Reported measurements

LiAlO2 (γ, tetragonal, along a) | measured | linear thermal expansion coefficient 7.1 10⁻⁶/K
KAlSi3O8 (adularia, principal axis nearly along a, along principal axis 1) | measured | linear thermal expansion coefficient 19 10⁻⁶/K
NH4H2AsO4 (tetragonal, paraelectric, along a, 223 to 323 K) | measured | linear thermal expansion coefficient 27.4 10⁻⁶/K
Zr0.92Y0.16O2.08 (typical value, 8 mol% Y2O3) | measured | linear thermal expansion coefficient 10.8 10⁻⁶/K
Al (standard conditions) | measured | linear thermal expansion coefficient 23.3 10⁻⁶/K
Al (typical building material) | measured | linear thermal expansion coefficient 23.5 10⁻⁶/K
Be3Al2Si6O18 (mean, 293 to 973 K) | measured | linear thermal expansion coefficient 2 10⁻⁶/K
Ni3Al (500 K) | measured | linear thermal expansion coefficient 13.5 10⁻⁶/K
NaClO3 (430 K) | measured | linear thermal expansion coefficient 53.94 10⁻⁶/K
Ba0.7Sr0.3Co0.8Fe0.2O3 (oxygen-deficient (O3-delta), may include chemical expansion, 323 to 1273 K) | measured | linear thermal expansion coefficient 20.4 10⁻⁶/K
Tc (P63/mmc, hcp, along a) | measured | linear thermal expansion coefficient 7.04 10⁻⁶/K
Zn (smaller principal value) | measured | linear thermal expansion coefficient 13 10⁻⁶/K
Si (100 K) | measured | linear thermal expansion coefficient -0.4 10⁻⁶/K
MgCO3 (R-3c, magnesite, in the basal plane, 298 K) | measured | linear thermal expansion coefficient 5.5 10⁻⁶/K
PbTe (cubic, 300 K) | measured | linear thermal expansion coefficient 20.4 10⁻⁶/K
SiO2 (α-cristobalite, mean over range including the alpha-beta transition, 293 to 873 K) | measured | linear thermal expansion coefficient 27.1 10⁻⁶/K
Bi (293 K) | measured | linear thermal expansion coefficient 15.7 10⁻⁶/K
PbTh(VO4)2 (β, zircon type, tetragonal, along a, 1173 K) | measured | linear thermal expansion coefficient 15.9 10⁻⁶/K
Pu (alpha, average, 1945 value) | measured | linear thermal expansion coefficient 55 10⁻⁶/K
Cu (polycrystal, coarse-grained, 110 to 293 K) | measured | linear thermal expansion coefficient 16 10⁻⁶/K
Al | measured | linear thermal expansion coefficient 25 10⁻⁶/K
ZrC (1473 K) | measured | linear thermal expansion coefficient 7.3 10⁻⁶/K
Ta2N (approximate value, 294 to 1270 K) | measured | linear thermal expansion coefficient 5.2 10⁻⁶/K
PbTh(VO4)2 (β, zircon type, tetragonal, along c, 573 K) | measured | linear thermal expansion coefficient 5.2 10⁻⁶/K